Reported measurements

When Fe2O3 (γ, recording medium material) is measured, the saturation magnetisation is 0.465 T.
When MnBi (298 K) is measured, the saturation magnetisation is 0.78 T.
When BaNi0.5Zn0.5Fe17O27 (W-type hexaferrite, 293 K) is measured, the saturation magnetisation is 0.452 T.
When Fe0.912Si0.088 (4.6% Si by weight) is measured, the saturation magnetisation is 1.95 T.